Laboratory data

Experiment gives Ag (Drude fit to measurements, epsilon infinity taken as 1) a plasma energy of 9 eV.